Reported measurements

Measurements on NH4PuO2CO3 (P63/mmc, hexagonal) yield a unit cell of a = 5.09 Å, c = 10.39 Å.